Values from experiment

formula, source, piezoelectric coefficient d25 [pC/N]
Li2SO4(H2O), measured, 5.5
Li2SO4(H2O), measured, -7.1